{"formula": "BiOBr (powder, tetragonal, Br 3d5/2, for Br)", "source": "experimental", "core-level binding energy [eV]": 68}
{"formula": "Pa (4d3/2, for Pa)", "source": "experimental", "core-level binding energy [eV]": 743}
{"formula": "Al(OH)3 (P21/c, gibbsite, Al 2s, for Al)", "source": "experimental", "core-level binding energy [eV]": 118}
{"formula": "KBrO4 (3d, for Br)", "source": "experimental", "core-level binding energy [eV]": 77.6}